Laboratory data

By experiment, one obtains for V2MgO4 (Fd-3m, spinel) a unit cell of a = 8.42 Å.
By experiment, one obtains for NH4ReO4 (I41/a, H0_4 type) a unit cell of a = 5.88 Å, c = 12.97 Å.
By experiment, one obtains for YbHo2Se4 (β, Yb3S4 type) a unit cell of a = 13.2 Å, b = 13.5 Å, c = 4 Å.
By experiment, one obtains for Ba2P2O7 (P63, hexagonal) a unit cell of a = 9.42 Å, c = 7.08 Å.